Laboratory data

Researchers measured AgInSe2 (298 K) and found that its electronic permittivity is 7.2.

Researchers measured Te (in the basal plane, 298 K) and found that its electronic permittivity is 23.

Researchers measured CuBr and found that its electronic permittivity is 4.08.

When AgCl (Fm-3m, NaCl type) is measured, the electronic permittivity is 4.01.

When CuInTe2 (along c, 300 K) is measured, the electronic permittivity is 9.

Researchers measured HgTe (77 K) and found that its electronic permittivity is 15.2.

Researchers measured VO2 and found that its electronic permittivity is 9.7.

Researchers measured MnS (polycrystal, α, polished pressed powder) and found that its electronic permittivity is 6.8.

When KCl is measured, the electronic permittivity is 2.17.

When AlAs (F-43m, zinc-blende) is measured, the electronic permittivity is 8.2.

When LiNbO3 (along c, 298 K) is measured, the electronic permittivity is 4.64.

Researchers measured CdS (hexagonal, 298 K) and found that its electronic permittivity is 5.3.